Laboratory data

Sm3Ga5O12 (Ia-3d, garnet) | measured | unit cell a = 12.437 Å
Na2Mg2Fe(AsO4)3 (badalovite, natural crystal, minor Ca, Al and Zn substitution) | measured | unit cell a = 11.9 Å, b = 12.78 Å, c = 6.66 Å
In (tetragonal, 299 K) | measured | unit cell a = 3.252 Å, c = 4.946 Å
ZnAl2S4 (P63mc, γ, wurtzite, disordered cations) | measured | unit cell a = 3.764 Å, c = 6.142 Å